Reported measurements

Ta (for Mo) was studied experimentally, and its activation energy of diffusion equals 3.51 eV. As measured, Au (fcc, for Au) is found to have an activation energy of diffusion of 1.76 eV. As measured, InAs (Zn concentration 4.5e19 per cm3, for Zn, 873 to 1173 K) is found to have an activation energy of diffusion of 0.96 eV. As measured, Ge (for Zn) is found to have an activation energy of diffusion of 2.4934 eV. As measured, Au0.65Ni0.35 (for Au, 1123 to 1198 K) is found to have an activation energy of diffusion of 1.8517 eV. Al (6.4 at% Mg, for Mg, 548 to 698 K) was studied experimentally, and its activation energy of diffusion equals 1.23 eV. Fe (for P) was studied experimentally, and its activation energy of diffusion equals 1.9991 eV. Fe (bcc, for C) was studied experimentally, and its activation energy of diffusion equals 0.907 eV.